Measured properties

- YBa2Cu3O7 (orthorhombic, Ba-O(4) bond, for Ba-O): bond length (measured) 2.8817 Å
- CdTe (P63mc, wurtzite, for Cd-Te, 298 K): bond length (measured) 2.8 Å
- RhP2 (P21/c, arsenopyrite type, anion-anion bond, for P-P, 298 K): bond length (measured) 2.24 Å
- NbI4 (α, average of two bonds to terminal I, for Nb-I): bond length (measured) 2.69 Å
- NiTe (P63/mmc, NiAs type, for Ni-Te): bond length (measured) 2.64 Å
- Kr (Fm-3m, fcc, for Kr-Kr): bond length (measured) 3.9841 Å
- ZnIn2S4 (hexagonal, for Zn-S): bond length (measured) 2.37 Å
- Al2O3 (R-3c, rhombohedral, for Al-O): bond length (measured) 1.84 Å
- MgP4 (P21/c, CdP4 type, shortest, for P-P): bond length (measured) 2.18 Å
- BaO (for Ba-O): bond length (measured) 2.77 Å
- Al2SiO5 (Pnma, sillimanite, mean, tetrahedral Al2 site, for Al-O): bond length (measured) 1.764 Å
- PbTiO3 (P4mm, tetragonal perovskite, for Ti-O, 298 K): bond length (measured) 1.766 Å